Laboratory data

According to lab measurements, Ga2O3 (C2/m, β, Ga 3d, UHV-cleaved, for Ga) has a core-level binding energy of 21.7 eV.
According to lab measurements, Na2MoO4(H2O)2 (3p3/2, referenced to C 1s = 290.0 eV, for Mo) has a core-level binding energy of 404.3 eV.
According to lab measurements, S (S 2p, fitted component in leach residue, for S) has a core-level binding energy of 163.99 eV.
According to lab measurements, Eu (4s1/2, for Eu) has a core-level binding energy of 366 eV.
In the laboratory, Sn (4d3/2, relative to Fermi level, for Sn) shows a core-level binding energy of 24.8 eV.
According to lab measurements, Mo (3s, for Mo) has a core-level binding energy of 506.3 eV.
According to lab measurements, Er (4s, exchange-split, for Er) has a core-level binding energy of 449.8 eV.
In the laboratory, BN (film, 1s, in sputter-profiled mixed-phase region, for B) shows a core-level binding energy of 190.5 eV.